The forbidden gap is 3.7 eV for InOOH and 2.6 eV for In₂O₃(ZnO)₃.